Measured properties

formula	unit cell (measured)
Bi3Ni	a = 8.875 Å, b = 4.112 Å, c = 11.477 Å
Tl1.7Ba2Ca1.06Cu2.32O8 (tetragonal, oxygen content 8+delta)	a = 3.857 Å, c = 29.39 Å
Na (P63/mmc, hcp A3, below 51 K)	a = 3.767 Å, c = 6.154 Å
ZnAl2O4 (Fd-3m, spinel, quenched from 1473 K)	a = 8.087 Å